Mo5Si3 has no band gap: it is a metal. How wide is the band gap in B6Si? It's around 0.5 eV.